Experiments find that ZnS (polycrystal, hot-pressed, at 8.5-12 GHz) has a static permittivity of 8.

Experiments find that InAs (ZnS structure, 4 K) has a static permittivity of 15.1.